Reported measurements

compound, source, unit cell
Mg(PO2Cl2)2(POCl3)2, experimental, "a = 11.21 Å, b = 10.97 Å, c = 9.75 Å"
"Mg3Si2O5(OH)4 (P63cm, lizardite-2H1)", experimental, "a = 5.318 Å, c = 14.541 Å"